Reported measurements

Researchers measured V3Sn (Pm-3n, polycrystal, beta-W type) and found that its unit cell is a = 4.96 Å. When ScGaZn6O9 (P63/mmc, (1,6)-type) is measured, the unit cell is a = 3.258 Å, c = 43.24 Å. When C (hexagonal) is measured, the unit cell is a = 2.47 Å. When SiO2 (tridymite, orthorhombic) is measured, the unit cell is a = 8.75 Å, b = 5.052 Å, c = 8.27 Å. When Fe(UO2)2(AsO4)2(H2O)8 (metakahlerite) is measured, the unit cell is a = 7.18 Å, c = 8.58 Å. When Bi2Sr2CuO6 (2201 structure, orthorhombic) is measured, the unit cell is a = 5.4 Å, b = 5.4 Å, c = 24.4 Å. When CoO (Fm-3m, NaCl type, 295 K) is measured, the unit cell is a = 4.258 Å. Researchers measured Na0.1K8.6Ba0.04Al9.3Si26.8O72(H2O)19.6 (K-heulandite) and found that its unit cell is a = 17.767 Å, b = 17.958 Å, c = 7.431 Å. Researchers measured BaZrSi3O9 (P-6c2, powder, benitoite structure) and found that its unit cell is a = 6.755 Å, c = 9.98 Å. Researchers measured Bi2S3 (orthorhombic) and found that its unit cell is a = 11.149 Å, b = 11.304 Å, c = 3.981 Å. Researchers measured NaBi0.08Ta0.92O3 (orthorhombic) and found that its unit cell is a = 5.49 Å, b = 7.774 Å, c = 5.503 Å. When CoO (Fm-3m, rock salt) is measured, the unit cell is a = 4.28 Å. Researchers measured GaP (300 K) and found that its unit cell is a = 5.451 Å. Researchers measured Ta2Mg4O9 (P-3c1, Nb2Mn4O9 type) and found that its unit cell is a = 5.17 Å, c = 14.143 Å. When Mg2Al4Si5O18 (P6/mcc, indialite, high cordierite (beryl type), 298 K) is measured, the unit cell is a = 9.77 Å, c = 9.352 Å. Researchers measured CoPt (tP4) and found that its unit cell is a = 3.81 Å.